Experimental results

Experiment gives PdSbSe (cobaltite type) a unit cell of a = 6.323 Å.

Experiment gives SbNbO4 (orthorhombic) a unit cell of a = 5.53 Å, b = 4.9 Å, c = 11.89 Å.

Experiments find that Mg2Sn (Fm-3m, CaF2 type) has a unit cell of a = 6.78 Å.

Experiments find that Gd3Co11B4 (P6/mmm, Ce3Co11B4 type, 298 K) has a unit cell of a = 5.077 Å.